In the laboratory, Nb (effective, alloy with 0.44 at.% D and 0.26 at.% N, for D, 210 to 400 K) shows an activation energy of diffusion of 0.139 eV.
In the laboratory, NaAl11O17 (β-alumina, apparent self-diffusion, fit excluding 425 C anneal, for O, 623 to 771 K) shows an activation energy of diffusion of 1.2 eV.